Experimental results

When K2NaGaF6 is measured, the bulk modulus is 51.3 GPa.
Researchers measured BN (P63mc, wurtzite) and found that its bulk modulus is 410 GPa.
When Al is measured, the bulk modulus is 78.1 GPa.
Researchers measured GeO2 (amorphous, adiabatic) and found that its bulk modulus is 24 GPa.
Researchers measured Ag (isothermal, 80 K) and found that its bulk modulus is 107.3 GPa.
When CaF2 is measured, the bulk modulus is 91 GPa.
When Gd (isothermal, 298 K) is measured, the bulk modulus is 38.3 GPa.
When Re (measurement temperature between 1 and 300 K) is measured, the bulk modulus is 372 GPa.
When KCl (298 K) is measured, the bulk modulus is 18.2 GPa.
When KBr (adiabatic, 298 K) is measured, the bulk modulus is 15.5 GPa.
Researchers measured Mg (isothermal) and found that its bulk modulus is 35.6 GPa.
Researchers measured Fe0.613Co0.387 (pressure derivative assumed 4) and found that its bulk modulus is 166 GPa.
When Rh (Fm-3m, fcc) is measured, the bulk modulus is 282 GPa.
Researchers measured LiF (Fm-3m, rocksalt, adiabatic) and found that its bulk modulus is 70 GPa.
When CaWO4 (tetragonal, Hill average of measured adiabatic single-crystal elastic constants, 293 K) is measured, the bulk modulus is 85.37 GPa.
Researchers measured MnO (adiabatic, computed from measured C11 and C12, 300 K) and found that its bulk modulus is 149 GPa.
Researchers measured Kr (solid, isothermal, 110 K) and found that its bulk modulus is 1.58 GPa.
When PrMnO3 (orthorhombic) is measured, the bulk modulus is 139 GPa.
When CeCu2Si2 is measured, the bulk modulus is 120 GPa.
Researchers measured Hf3N4 (I-43d, cubic Th3P4 type, approximate, preliminary, pressure derivative fixed at 4) and found that its bulk modulus is 250 GPa.
Researchers measured MgO (adiabatic, isotropic average from single-crystal moduli, 1800 K) and found that its bulk modulus is 132.7 GPa.
When Mg1.8Fe0.2SiO4 (olivine, adiabatic, isotropic average, 600 K) is measured, the bulk modulus is 124.1 GPa.
When NaCl (Fm-3m, NaCl type) is measured, the bulk modulus is 24.5 GPa.
When Al2O3 (R-3c, corundum type, Birch-Murnaghan fit, K' fixed at 4) is measured, the bulk modulus is 257 GPa.
Researchers measured Cu0.9842Ga0.0158 (from single-crystal elastic constants, 298 K) and found that its bulk modulus is 134.5 GPa.
When Cu is measured, the bulk modulus is 139 GPa.
When HoH3 (fcc metal sublattice, high-pressure phase, extrapolated to zero pressure, pressure derivative fixed at 4) is measured, the bulk modulus is 90 GPa.
When Mn5Si3O12 (garnet, K0' = 6.4) is measured, the bulk modulus is 151.6 GPa.
When Al2O3 (R-3c, corundum) is measured, the bulk modulus is 250 GPa.
Researchers measured Rb (Im-3m, bcc) and found that its bulk modulus is 2.3 GPa.
Researchers measured MgO (Fm-3m, periclase, adiabatic, 298 K) and found that its bulk modulus is 162.7 GPa.
When Ni (isothermal) is measured, the bulk modulus is 186 GPa.